Measured properties

Q: What melting point has been measured for Gd2S3 (γ)?
A: 1880 °C.

Q: What melting point has been measured for YI3 (BiI3 type, doped with 0.5% Ce)?
A: 1000 °C.

Task: give the experimental result for WC.
Answer: melting point 2980 °C

Q: What melting point has been measured for NaLiBe2F6 (diopside structure)?
A: 280 °C.

Q: What melting point has been measured for TiSi2?
A: 1540 °C.

Q: What melting point has been measured for Mn3Si (incongruent (peritectic))?
A: 1080 °C.

Task: give the experimental result for ReSi2 (I4/mmm, C11b (MoSi2 type)).
Answer: melting point 1980 °C

Q: What melting point has been measured for LaF3 (P-3c1, Ce-doped, 10 mol%)?
A: 1490 °C.

Task: give the experimental result for LiSr7.
Answer: melting point 583 °C

Task: give the experimental result for Ca(NbO3)2 (Pbcn, fersmite).
Answer: melting point 1560 °C

Task: give the experimental result for TlCl.
Answer: melting point 427 °C

Q: What melting point has been measured for Hg2GeSe3 (incongruent)?
A: 568 °C.

Task: give the experimental result for Nb2C (hexagonal).
Answer: melting point 3080 °C

Q: What melting point has been measured for ZrF4 (monoclinic)?
A: 932 °C.

Task: give the experimental result for Y3Fe5O12 (cubic).
Answer: melting point 1560 °C

Q: What melting point has been measured for XeF2 (solid, approximate value)?
A: 130 °C.